{"formula": "NiO (NaCl structure)", "source": "experimental", "Curie-Weiss temperature [K]": -1310}
{"formula": "NiCl2 (Curie-Weiss fit to paramagnetic susceptibility)", "source": "experimental", "Curie-Weiss temperature [K]": 67}
{"formula": "ErMn6Al6 (I4/mmm, ThMn12 type)", "source": "experimental", "Curie-Weiss temperature [K]": -4}
{"formula": "MnTe2 (Pa-3, cubic)", "source": "experimental", "Curie-Weiss temperature [K]": -528}